Researchers measured TiO2 (Ti 2p1/2, for Ti) and found that its core-level binding energy is 463.5 eV.

Researchers measured NiO (Ni 2p3/2, main line, for Ni) and found that its core-level binding energy is 854.9 eV.

When Sb (3p3/2, for Sb) is measured, the core-level binding energy is 766.4 eV.

Researchers measured InN (3d5/2, for In) and found that its core-level binding energy is 444.3 eV.

Researchers measured BaCO3 (5p3/2, C1s at 285.0 eV, for Ba) and found that its core-level binding energy is 14.1 eV.

Researchers measured In2O (3d3/2, for In) and found that its core-level binding energy is 450.9 eV.

When Si0.5Ge0.5 (2p, for Si, 298 K) is measured, the core-level binding energy is 99.6 eV.

Researchers measured CuS (2p3/2 main peak, for Cu) and found that its core-level binding energy is 932.3 eV.

Researchers measured Ni (film, 3s, 4 nm film on yttria-stabilised ZrO2, for Ni) and found that its core-level binding energy is 111 eV.

Researchers measured Sr (3d3/2, for Sr) and found that its core-level binding energy is 135 eV.

Researchers measured TiO2 (P42/mnm, rutile, 2s, for O) and found that its core-level binding energy is 22.4 eV.

When KI (3p, relative to vacuum, charging corrected, for K) is measured, the core-level binding energy is 21.7 eV.

When Na2SeO3 (1s, for Na) is measured, the core-level binding energy is 1070.8 eV.

When Al2O3 (amorphous, film, 1s, for O) is measured, the core-level binding energy is 531.3 eV.

When NiAl2O4 (2p3/2, C 1s at 284.6 eV, for Ni) is measured, the core-level binding energy is 855.2 eV.

Researchers measured MoO3 (O 1s, referenced to adventitious C 1s at 284.6 eV, for O) and found that its core-level binding energy is 530.4 eV.

Researchers measured CuO (film, tenorite, 2p1/2, mixed CuO/Cu2O layer on TiO2 nanorods, fitted peak, for Cu) and found that its core-level binding energy is 953.4 eV.

When Dy (4p1/2, for Dy) is measured, the core-level binding energy is 339 eV.

When In0.44Sn0.03O0.53 (amorphous, film, O 1s, O bound to In, for O) is measured, the core-level binding energy is 530 eV.

Researchers measured Pt (4p3/2, for Pt) and found that its core-level binding energy is 519.3 eV.

Researchers measured Ba0.9Sr0.1Mn0.7Cu0.3O3 (O 1s, lattice oxygen component, nominal composition, for O) and found that its core-level binding energy is 528.9 eV.

When SiC (2p3/2, for Si) is measured, the core-level binding energy is 100.4 eV.

Researchers measured Ho (4d, for Ho) and found that its core-level binding energy is 161 eV.

When La0.5Sr0.5Co0.8Ga0.2O3 (film, Sr 3d5/2, lowest-energy component from curve fit, oxygen-deficient (3-delta), for Sr) is measured, the core-level binding energy is 131.5 eV.